Laboratory data

Experiment gives Ag (film, electrodeposited coating) a density of 10500 kg/m³.
Experiments find that ZrN (cubic) has a density of 7350 kg/m³.
Experiments find that Fe78B13Si9 (amorphous, annealed at 653 K for 7.2 ks) has a density of 7195 kg/m³.
Experiment gives Si3N4 a density of 3185 kg/m³.
Experiment gives Al (99.8% purity) a density of 2700 kg/m³.
Experiment gives B2O3 (amorphous, 298 K) a density of 1812 kg/m³.
Experiment gives MnFeP0.45As0.55 a density of 7300 kg/m³.
Experiments find that Pb (approximate, building-grade material) has a density of 11340 kg/m³.
Experiment gives C (Fd-3m, diamond, natural diamond) a density of 3520 kg/m³.
Experiment gives Co3S4 (linnaeite) a density of 4800 kg/m³.
Experiment gives N2 (solid, at the triple point, 63.15 K) a density of 947 kg/m³.
Experiments find that C (amorphous, film, a-C, dc magnetron sputtered at 50 W) has a density of 1900 kg/m³.
Experiment gives Fe78B13Si9 (amorphous, as-quenched) a density of 7179 kg/m³.
Experiments find that Cd (298 K) has a density of 8646 kg/m³.
Experiment gives Na (bcc, 298 K) a density of 967.4 kg/m³.
Experiment gives SiO2 (amorphous, fused silica, rounded building-design value) a density of 2200 kg/m³.
Experiment gives Ca4Al2C0.5O8(H2O)12 (AFm) a density of 1984 kg/m³.
Experiment gives Gd3Ga5O12 (Ia-3d, garnet) a density of 7090 kg/m³.
Experiments find that Cr (whisker) has a density of 7202 kg/m³.
Experiment gives ZrC (cubic) a density of 6660 kg/m³.
Experiments find that Cu (cast, approximate, 293 K) has a density of 8900 kg/m³.
Experiments find that H2O (ice, 273.15 K) has a density of 916.2 kg/m³.
Experiment gives Pb (500 K) a density of 11130 kg/m³.
Experiment gives Pb (99.94% purity) a density of 11350 kg/m³.